## Nd0.05Gd0.95Al3(BO3)4 (at 436.8 nm, along c)
Experimental results
refractive index: 1.7144

## C (Fd-3m, diamond, wavelength not stated in table, 298 K)
Experimental results
refractive index: 2.42

## Cu(FeO)AsO4(H2O)1.5 (at 589 nm, chenevixite, approximate mean index, natural mineral)
Experimental results
refractive index: 1.88

## KNO3 (least principal value)
Experimental results
refractive index: 1.3328

## LiRbB4O7 (at 700.5 nm, middle principal value, 298 K)
Experimental results
refractive index: 1.5336

## BaTiO3 (P4mm, at 488 nm, tetragonal, in the basal plane, 291.65 K)
Experimental results
refractive index: 2.52

## CdSe (at 10000 nm, in the basal plane, 298 K)
Experimental results
refractive index: 2.4294

## PbSO4 (at 589 nm, anglesite, greatest principal value)
Experimental results
refractive index: 1.895